Reported measurements

Researchers measured NaClO4 (298 K) and found that its density is 2.52 g/cm³.

When ZnCO3 (smithsonite) is measured, the density is 4.43 g/cm³.

Researchers measured C (P63/mmc, graphite) and found that its density is 2.23 g/cm³.

When Pb2P2Se6 (monoclinic) is measured, the density is 6.174 g/cm³.